Measured properties

composition & method & magnetic order \\
\hline
NpC (Fm-3m, NaCl type) & experiment & ferromagnetic \\
UBi (Fm-3m, NaCl type) & experiment & antiferromagnetic \\
SmTi2Al20 (Fd-3m, CeCr2Al20 type, q = 0 structure) & experiment & antiferromagnetic \\
Fe3GeTe2 (P63/mmc) & experiment & ferromagnetic \\
Fe0.52Rh0.48 & experiment & ferromagnetic \\
Ni0.80Fe0.20 (Fm-3m, fcc (A1)) & experiment & ferromagnetic \\
NaFeAs (collinear, coexists with superconductivity) & experiment & antiferromagnetic \\
MnO (face-centered cubic) & experiment & antiferromagnetic \\